Reported measurements

As measured, MgSO4(H2O)7 (298 K) is found to have a formation enthalpy of -3389 kJ/mol.
As measured, CuN6 is found to have a formation enthalpy of 586 kJ/mol.
As measured, HgSe (α, average of high-temperature measurements, 298 K) is found to have a formation enthalpy of -58 kJ/mol.
As measured, GdC2 (298 K) is found to have a formation enthalpy of -110 kJ/mol.
Mg3Sb2 (P-3m1, La2O3 type (D5_2), 298 K) was studied experimentally, and its formation enthalpy equals -330 kJ/mol.
As measured, Ca2SiO4 (γ, 298 K) is found to have a formation enthalpy of -2312.6 kJ/mol.
SbF3 (orthorhombic, 298 K) was studied experimentally, and its formation enthalpy equals -915.5 kJ/mol.
TiH2 was studied experimentally, and its formation enthalpy equals -144.4 kJ/mol.
Na2S4 (tetragonal, 298 K) was studied experimentally, and its formation enthalpy equals -411 kJ/mol.
As measured, CsCl (CsCl type, 298 K) is found to have a formation enthalpy of -433 kJ/mol.
As measured, PrO2 (Fm-3m, fluorite, 298.15 K) is found to have a formation enthalpy of -974.45 kJ/mol.
AgP2 (298 K) was studied experimentally, and its formation enthalpy equals -41.8 kJ/mol.